Experimental results

Na0.6VSe2 (for V-Se) | experimental | bond length 2.5 Å
NiCl2(H2O)6 (water H2O(1), H bonded to Cl, for O-H) | experimental | bond length 0.94 Å
BaPb3 (R-3m, Mg3In type, for Ba-Pb) | experimental | bond length 3.6 Å
Mg2P4O12 (C2/c, mean M-O distance, first of two six-coordinated cation sites, for Mg-O) | experimental | bond length 2.1 Å
YTiO3 (Pnma, GdFeO3-type perovskite, mean over the BO6 octahedron, for Ti-O) | experimental | bond length 2 Å
Mg (average Mg-Mg distance in the metal, for Mg-Mg) | experimental | bond length 3.2 Å
AuMn2 (I4/mmm, powder, MoSi2 type, for Au-Mn) | experimental | bond length 2.8 Å
NaSn2F5 (terminal Sn-F, for Sn-F) | experimental | bond length 2.1 Å
K (for K-K) | experimental | bond length 4.6 Å
Yb3Al5O12 (Ia-3d, garnet, dodecahedral site, shorter of two distances, for Yb-O) | experimental | bond length 2.3 Å
Ca3Al2Si3O12 (Ia-3d, garnet, tetrahedral Z site, for Si-O) | experimental | bond length 1.6 Å
CaSrSi4 (P-3m1, for Si-Si) | experimental | bond length 2.4 Å
Mo6S8 (rhombohedral, intracluster d2, shorter Mo-Mo bond in Mo6 octahedron, for Mo-Mo) | experimental | bond length 2.7 Å
Be3Al2Si6O18 (P6/mcc, beryl, for Al-O) | experimental | bond length 1.9 Å
Li5AlO4 (Pmmn, β, for Li-O) | experimental | bond length 2 Å
PrN (Fm-3m, NaCl type (B1), for Pr-N) | experimental | bond length 2.6 Å
CoSO4 (Pnma, CuSO4 type, shortest metal-oxygen distance in octahedron, for Co-O) | experimental | bond length 1.9 Å
Cs2(Co(H2O)6)3(HPO3)4 (C2/m, monoclinic, average over CoO6 octahedra, for Co-O) | experimental | bond length 2.1 Å
KAlSiO4 (P63, kalsilite, mean of T1 tetrahedron, for Al-O) | experimental | bond length 1.7 Å
SmOI (P4/nmm, PbFCl type, for Sm-O) | experimental | bond length 2.3 Å
CaB3O5(OH) (P21/c, fabianite, shortest B-O, trigonal B(3), for B-O) | experimental | bond length 1.4 Å
Mg(OH)2 (brucite, for O-H) | experimental | bond length 0.96 Å
K2OsO2Cl4 (for Os-O) | experimental | bond length 1.8 Å
InP (for In-P, 300 K) | experimental | bond length 2.5 Å